Laboratory data

RbNiF3 | measured | Curie temperature 138.4 K
La0.77Sr0.23Mn0.7Cu0.3O3 (orthorhombic) | measured | Curie temperature 242 K
GdNi | measured | Curie temperature 73 K
GdRh2 (Fd-3m, cubic Laves, approximate) | measured | Curie temperature 75 K
Cu0.55Ni0.45 (quenched, approximate) | measured | Curie temperature 5 K
Co20Al3B6 (Fm-3m, Cr23C6 type) | measured | Curie temperature 409 K
CoSe0.25S1.75 (approximate) | measured | Curie temperature 17 K
La0.7Sr0.25Na0.05Mn0.9Cu0.1O3 (rhombohedral) | measured | Curie temperature 320 K